Experiment gives RbTiOPO4 (at 633 nm, middle principal value) a refractive index of 1.7992.
Experiment gives PbCrO4 (at 589 nm, monoclinic, single value for anisotropic crystal) a refractive index of 2.33.
Experiments find that ZnS (infrared) has a refractive index of 2.24.
Experiment gives Al2(PO4)(OH)3 (at 589 nm, augelite, least principal value) a refractive index of 1.574.
Experiments find that Pb4(UO2)8(PO4)6O3(H2O)12 (dewindtite, middle principal value) has a refractive index of 1.763.
Experiments find that TiO2 (at 589 nm, brookite, average for natural mineral, middle principal value) has a refractive index of 2.584.
Experiments find that MnTiO3 (R-3, at 589 nm, pyrophanite, natural mineral, in the basal plane) has a refractive index of 2.481.
Experiment gives BaF2 (at 300 nm) a refractive index of 1.5.
Experiment gives Ca2Al1.4Fe0.6SiO7(H2O)8 (at 589 nm, mean index) a refractive index of 1.525.
Experiment gives ZnTe (F-43m, at 529 nm, zincblende) a refractive index of 3.182.
Experiment gives LiF (at 500 nm) a refractive index of 1.394.
Experiment gives H2O (ice, optical) a refractive index of 1.31.
Experiment gives Nb0.67Ti0.33 (at 3000 nm, non-annealed) a refractive index of 6.48.
Experiments find that KNbO3 (perovskite, orthorhombic mm2, along a) has a refractive index of 2.333.
Experiments find that CaSO4 (Cmcm, at 589 nm, anhydrite, greatest principal value, 781 K) has a refractive index of 1.6079.
Experiments find that As2S3 (amorphous, at 1560 nm, fiber core glass) has a refractive index of 2.45.
Experiment gives LiTaO3 (at 600 nm, rhombohedral, along c, 298 K) a refractive index of 2.188.
Experiment gives FeTa2O6 (at 671 nm, tapiolite) a refractive index of 2.27.
Experiments find that CaTiSiO5 (at 589 nm, titanite, natural gem, Madagascar, greatest principal value) has a refractive index of 2.07.
Experiment gives PbNb4O11 (at 457.9 nm, along b, 298 K) a refractive index of 2.4766.
Experiment gives Na4P2O6(H2O)10 (at 589 nm, monoclinic, least principal value) a refractive index of 1.477.
Experiments find that KCl (at 185 nm, sylvine) has a refractive index of 1.827.
Experiments find that Fe5(SO4)6(OH)2(H2O)20 (P-1, at 589 nm, copiapite, least principal value) has a refractive index of 1.509.
Experiments find that ZnS (P63mc, at 589 nm, wurtzite, single value) has a refractive index of 2.356.
Experiments find that Ca6Si3O11(OH)2 (P-1, at 589 nm, dellaite, sample with 2V = 65 deg, middle principal value) has a refractive index of 1.657.
Experiments find that AgGaS2 (at 1600 nm, along c) has a refractive index of 2.3716.
Experiment gives PtBr2I2 (at 589 nm, middle principal value) a refractive index of 2.01.
Experiment gives H2O (at 2600 nm, ice, 150 K) a refractive index of 1.16.
Experiment gives Na2Ca5(SO4)6(H2O) (at 589 nm, greatest principal value) a refractive index of 1.567.
Experiments find that KMnO4 (at 671 nm, least principal value) has a refractive index of 1.8.
Experiments find that K3MoOS3Cl (at 1320 nm, orthorhombic, middle principal value) has a refractive index of 1.839.
Experiments find that In2O3 (film, antireflection coating) has a refractive index of 2.1.